Values from experiment

[measured] ThN1.23H (fcc, 298 K): density = 8.9 g/cm³
[measured] RbIBr2 (orthorhombic): density = 3.8 g/cm³
[measured] (H3O)2(UO2)2(PO4)2(H2O)6 (P4/nmm, chernikovite, from X-ray cell): density = 3.3 g/cm³
[measured] UBi2 (tetragonal): density = 12 g/cm³